Experimental results

Cd4SiSe6 (α, monoclinic, experimental density) by measurement -> density 5.56 g/cm³
CdIn2S4 (Fd-3m, spinel) by measurement -> density 4.93 g/cm³
CaO (Fm-3m, rock salt, X-ray density, 298 K) by measurement -> density 3.346 g/cm³
Gd2(SO4)3(H2O)8 (X-ray density) by measurement -> density 3.03 g/cm³